compound	Young's modulus (measured) [GPa]
KAl3Si3O10(OH)2 (muscovite, tensile modulus, natural mica, in the basal plane)	172